Experimental results

Experiment gives W (polycrystal, clean filament) a work function of 105 kcal/mol.
Experiment gives W (polycrystal, clean filament) a work function of 103 kcal/mol.